## GaP (F-43m, zinc blende)
Lab-measured results
elastic constant C11: 144 GPa

## H2O (ice I, hexagonal, adiabatic)
Lab-measured results
elastic constant C11: 14 GPa

## Hf (P63/mmc, hcp, contains 4.1 mass% Zr, 298 K)
Lab-measured results
elastic constant C11: 181 GPa

## SiO2 (amorphous)
Lab-measured results
elastic constant C11: 79 GPa

## Pb (Fm-3m, fcc, 600.5 K)
Lab-measured results
elastic constant C11: 42 GPa

## Ge (cubic)
Lab-measured results
elastic constant C11: 128 GPa

## BeO (P63mc, bromellite)
Lab-measured results
elastic constant C11: 461 GPa

## C (diamond, 298 K)
Lab-measured results
elastic constant C11: 1040 GPa

## TiO2 (tetragonal, 298 K)
Lab-measured results
elastic constant C11: 270 GPa

## ZnSe
Lab-measured results
elastic constant C11: 81 GPa

## Sr8Ga16Ge30 (clathrate type-I, approximate value, 300 K)
Lab-measured results
elastic constant C11: 85 GPa

## Li (Im-3m, bcc, 78 K)
Lab-measured results
elastic constant C11: 15 GPa

## B (trigonal, 298 K)
Lab-measured results
elastic constant C11: 467 GPa

## AlN (film, sputtered c-axis-oriented polycrystalline film)
Lab-measured results
elastic constant C11: 360 GPa

## GaAs (F-43m, zinc blende)
Lab-measured results
elastic constant C11: 121 GPa

## Al2O3 (sapphire)
Lab-measured results
elastic constant C11: 497 GPa